Laboratory data

Task: give the experimental result for ErAuIn (P-62m, Fe2P type).
Answer: unit cell a = 7.674 Å, c = 3.847 Å

Task: give the experimental result for GeS2 (orthorhombic).
Answer: unit cell a = 11.683 Å, b = 22.385 Å, c = 6.783 Å

Q: What unit cell has been measured for CuPbAsS3 (seligmannite)?
A: a = 8.076 Å.

Q: What unit cell has been measured for Pd4.8P (powder)?
A: a = 5.006 Å, b = 7.608 Å, c = 8.42 Å.

Q: What unit cell has been measured for K2TcBr6 (face-centred cubic)?
A: a = 10.37 Å.

Q: What unit cell has been measured for GdFe2Ge2 (I4/mmm, powder, ThCr2Si2 type)?
A: c = 10.478 Å.

Q: What unit cell has been measured for Fe0.5Al0.5 (powder, bcc, mechanically alloyed, nanocrystalline, approximate value, 298 K)?
A: a = 2.91 Å.

Q: What unit cell has been measured for PbS (Fm-3m, NaCl type, 298 K)?
A: a = 5.92 Å.

Task: give the experimental result for Se (γ, hexagonal (A8)).
Answer: unit cell a = 4.364 Å, c = 4.959 Å

Q: What unit cell has been measured for ThO2 (thorianite)?
A: a = 5.62 Å.

Task: give the experimental result for Rb2Zn(H2O)6(SeO4)2 (monoclinic).
Answer: unit cell a = 9.352 Å, b = 12.626 Å, c = 6.36 Å

Q: What unit cell has been measured for CaBa(CO3)2 (alstonite, triclinic true supercell, all angles 90 deg)?
A: a = 30.14 Å, b = 17.4 Å, c = 6.12 Å.